Measured properties

Fe (commercially pure iron, 293 K) by measurement -> resistivity 11 μΩ cm
Y (298 K) by measurement -> resistivity 65 μΩ cm
Sb (gray, 298 K) by measurement -> resistivity 39 μΩ cm
MgCu2 (298 K) by measurement -> resistivity 4.8 μΩ cm
Mg (polycrystal, 900 K) by measurement -> resistivity 14 μΩ cm
Pd (heading says room temperature, text says near 0 C) by measurement -> resistivity 10 μΩ cm
K (200 K) by measurement -> resistivity 4.3 μΩ cm
Pd0.603Ag0.397 (alloy wire, composition converted from percent taken as weight, 293 K) by measurement -> resistivity 42 μΩ cm